Measured properties

When PbMoO4 is measured, the Young's modulus is 66 GPa.
When BN (ceramic, hot pressed, about 5% porosity) is measured, the Young's modulus is 83 GPa.
Researchers measured Si3N4 (ceramic, sintered, typical grade) and found that its Young's modulus is 290 GPa.
When SiC (ceramic, density 3.1 g/cm3) is measured, the Young's modulus is 476 GPa.
When Pd (polycrystal, annealed) is measured, the Young's modulus is 111 GPa.
When Si3N4 is measured, the Young's modulus is 390 GPa.
When W is measured, the Young's modulus is 392 GPa.
Researchers measured C (amorphous, film, diamond-like carbon, sputtered at 500 C, 400 W, on Al) and found that its Young's modulus is 101 GPa.
When CrN (film, fcc, reactively magnetron sputtered film) is measured, the Young's modulus is 246 GPa.
When Si3N4 (β, hexagonal) is measured, the Young's modulus is 290 GPa.
Researchers measured Ta8ZrC9 (about 92% dense, 298 K) and found that its Young's modulus is 363 GPa.
When Fe (99.97% purity) is measured, the Young's modulus is 205 GPa.
Researchers measured MgAl2O4 (ceramic, spinel, about 5% porosity) and found that its Young's modulus is 238 GPa.
When Al2O3 (373 K) is measured, the Young's modulus is 329 GPa.
Researchers measured BeO (ceramic, 99.5% BeO, density 2.87 g/cm3) and found that its Young's modulus is 345 GPa.
When NaCl is measured, the Young's modulus is 40 GPa.
Researchers measured Si3N4 (amorphous, film) and found that its Young's modulus is 300 GPa.
Researchers measured Si3N4 (ceramic, gas pressure sintered with alumina and yttria additions, glassy grain boundary phase, 298 K) and found that its Young's modulus is 320 GPa.
Researchers measured MoS2 (suspended thin layers, uncertainty 100 GPa) and found that its Young's modulus is 270 GPa.
When Ho (hcp) is measured, the Young's modulus is 65 GPa.
Researchers measured W (bulk form, not whisker) and found that its Young's modulus is 400 GPa.
When Zn (in the basal plane) is measured, the Young's modulus is 125 GPa.
When ZnS (standard grade) is measured, the Young's modulus is 74 GPa.
When Ba2YbAlO5 is measured, the Young's modulus is 109 GPa.
Researchers measured TiCoSb (polycrystal, half-Heusler) and found that its Young's modulus is 196 GPa.
When Si (in-plane, (111) wafer) is measured, the Young's modulus is 169 GPa.
When CoCrFeMnNi (polycrystal, fcc, diffraction modulus of oriented grains in polycrystal, along [100]) is measured, the Young's modulus is 112 GPa.
When In (293 K) is measured, the Young's modulus is 13 GPa.
When Y3Al5O12 (Ia-3d, garnet, Nd-doped laser crystal) is measured, the Young's modulus is 310 GPa.
Researchers measured Ni (electroformed) and found that its Young's modulus is 200 GPa.
When NiTi (Pm-3m, B2 austenite) is measured, the Young's modulus is 75 GPa.
Researchers measured C (graphite, along a) and found that its Young's modulus is 1060 GPa.